[experimental] MoSi2 (ceramic, 0-10% porosity, 1273 K): thermal conductivity = 13 W/(m K)
[experimental] MoS2 (monolayer, exfoliated, in the basal plane, 300 K): thermal conductivity = 84 W/(m K)
[experimental] Mg2Al4Si5O18 (ceramic, cordierite, commercial sintered ceramic, 1073 K): thermal conductivity = 2.7 W/(m K)
[experimental] Cu: thermal conductivity = 392.9 W/(m K)
[experimental] Al2TiO5: thermal conductivity = 2 W/(m K)
[experimental] Si3N4 (β): thermal conductivity = 20.9 W/(m K)
[experimental] NiO (ceramic, corrected to zero porosity, 373 K): thermal conductivity = 12.39 W/(m K)
[experimental] Fe (commercial purity, typical): thermal conductivity = 72.7 W/(m K)